Measured properties

composition, source, effective paramagnetic moment [μB]
"Cr(NH3)6Cl2 (high-spin, moment at single temperature, for Cr, 298 K)", measured, 4.85
"Cs2WCl6 (for W, 298 K)", measured, 1.48
"Mn0.103Cu0.897 (spin-glass alloy, clusters may enhance moment, for Mn)", measured, 11
"MnO (Fm-3m, manganosite, for Mn)", measured, 5.93
"EuF3 (for Eu, 300 K)", measured, 3.4
Mn0.58Rh0.42 (for Mn), measured, 2.81
"MnSiO3 (triclinic, for Mn)", measured, 5.91
"LiMn2O4 (polycrystal, spinel, Curie-Weiss fit above 230 K; likely oxygen-rich, Mn valence about +3.75, for Mn)", measured, 4.16
"Al10Mn3 (φ, for Mn)", measured, 1.28
"GdC82 (powder, endohedral metallofullerene Gd@C82, Curie-Weiss above 40 K, per Gd@C82 unit, for Gd)", measured, 6.66
Sm2(SO4)3(H2O)8 (for Sm), measured, 1.54
"TbGa2 (P6/mmm, AlB2 type, for Tb)", measured, 9.6
YCo12B6 (for Co), measured, 1.99
"Cs2NaNpCl6 (low-temperature Curie-Weiss fit, for Np)", measured, 1.92
Zr0.8Hf0.2Zn2, measured, 1.38
"YbH2.56 (apparent value at this temperature, for Yb, 300 K)", measured, 3.16